Reported measurements

| composition | linear thermal expansion coefficient [10⁻⁶/K], lab-measured |
|---|---|
| C (amorphous, glassy carbon, 298 to 1273 K) | 2 |
| Fe0.879Si0.121 (6.5 wt% Si, 423 K) | 11.6 |
| B4C (rhombohedral, 298 to 1273 K) | 5.54 |
| SiO2 (amorphous, quartz glass, transparent quartz glass, 693 to 1473 K) | 0.5 |
| Al23O27N5 (ceramic, AlON, 303 to 873 K) | 6.93 |
| CaO (ceramic, not stated whether mean up to T, 1773 K) | 14.7 |
| Nb (polycrystal, commercial purity, 298 K) | 7.2 |
| Cr2O3 (rod sample of coating material, 323 to 723 K) | 7.4 |
| Cu0.53Ni0.47 (thermocouple alloy, 45 wt% Ni, 293 to 873 K) | 16.8 |
| Y (500 K) | 10.1 |
| La0.8Sr0.2MnO3 (298 to 1273 K) | 12.4 |
| Sn (273 to 373 K) | 23.5 |